Researchers measured AgB(CN)4 (cubic) and found that its density is 2 g/cm³.
Researchers measured PbO (288 K) and found that its density is 9.5 g/cm³.
Researchers measured SiC (ceramic, 6H, commercial pressure-densified, proprietary additives) and found that its density is 3.2 g/cm³.
When BaZnSnSe4 (orthorhombic, calculated from X-ray cell) is measured, the density is 5.1 g/cm³.
When Ba19Cl4Ga6Si12O42S8 (orthorhombic, calculated from X-ray cell) is measured, the density is 4.4 g/cm³.
When CaLa2S4 (I-43d) is measured, the density is 4.5 g/cm³.
When Al4(PO4)3(OH)3(H2O)9 (vantasselite, orthorhombic) is measured, the density is 2.3 g/cm³.
Researchers measured MnS (alabandite (α), 298 K) and found that its density is 4.1 g/cm³.